compound, source, spin-wave stiffness [meV Å²]
Fe (295 K), experimental, 256
"Pd2MnSn (Heusler, average over three directions, 50 K)", experimental, 90
"Fe60Ni20B20 (amorphous, film, sputtered, from high-field paraeffect)", experimental, 157
Fe, experimental, 280